AgFe3(OH)6(SO4)2 (R-3m, argentojarosite) | experimental | unit cell a = 7.35 Å, c = 16.55 Å
Ni0.728Fe0.3Si1.951 (ξ) | experimental | unit cell a = 5.39 Å
Sr1.95Na0.02FeMoO6 (I4/m, polycrystal, double perovskite, tetragonal I4/m, 83.57% Fe/Mo order, Na content by ICP, 298 K) | experimental | unit cell a = 5.57 Å, c = 7.9 Å
RhBiTe (pyrite type, 298 K) | experimental | unit cell a = 6.5 Å
Ti0.5Al0.5N (Fm-3m, film, B1 NaCl type) | experimental | unit cell a = 4.17 Å
Al2SiO5 (sillimanite) | experimental | unit cell a = 7.43 Å, c = 5.74 Å
CuS (P63/mmc, covellite) | experimental | unit cell a = 3.79 Å, c = 16.34 Å
OsP2 (orthorhombic) | experimental | unit cell a = 5.1 Å, b = 5.9 Å, c = 2.92 Å
CdHg (tetragonal) | experimental | unit cell a = 3.94 Å, c = 2.92 Å
SrF2 (Fm-3m) | experimental | unit cell a = 5.78 Å
CaCO3 (R-3c, calcite, natural red vein calcite, minor impurities) | experimental | unit cell a = 5.02 Å, c = 17.14 Å
Pb (Fm-3m, fcc) | experimental | unit cell a = 4.92 Å